Reported measurements

Yb2O2Se (for Yb, 1.3 K) by measurement -> hyperfine field 1600 kOe
FeI2 (P-3m1, CdI2 type, for Fe, 4.2 K) by measurement -> hyperfine field 74 kOe
Fe3Si (Fe(I) site, for Fe, 298 K) by measurement -> hyperfine field 305 kOe
FeOOH (δ, octahedral site, for Fe, 77 K) by measurement -> hyperfine field 505 kOe
Au2Mn (for Au, 4.2 K) by measurement -> hyperfine field 1570 kOe
La0.6Sr0.4FeO3 (R-3c, rhombohedral, Fe5+ sextet, N2-quenched, oxygen vacancy 0.023, for Fe, 130 K) by measurement -> hyperfine field 264 kOe
MnBi (LTP (low-temperature phase), NiAs type, for Mn, 0 K) by measurement -> hyperfine field 224 kOe
Co (fcc, for Co, 298 K) by measurement -> hyperfine field 211 kOe
CrBr3 (near 0 K, center of quadrupole triplet, for Cr) by measurement -> hyperfine field 241 kOe
Fe0.948Ni0.052 (kamacite, phase in Sikhote-Alin meteorite, for Fe, 295 K) by measurement -> hyperfine field 331 kOe
Ag5Fe3F14 (4(d) site, for Fe, 4.2 K) by measurement -> hyperfine field 584 kOe
Fe2O3 (film, hematite, thin surface layer on magnetite film, for Fe) by measurement -> hyperfine field 512 kOe
CdCr2Se4 (isotropic part, for Cr, 4.2 K) by measurement -> hyperfine field 182 kOe
Fe2O3 (powder, α, PVA-route sample, for Fe, 298 K) by measurement -> hyperfine field 516 kOe
FeOOH (δ, higher of two site fields, probably tetrahedral and octahedral, for Fe, 80 K) by measurement -> hyperfine field 525 kOe
Fe2O3 (film, β, d site, for Fe, 103 K) by measurement -> hyperfine field 186 kOe